Values from experiment

[experimental] Fe2TeO6: Néel temperature = 213 K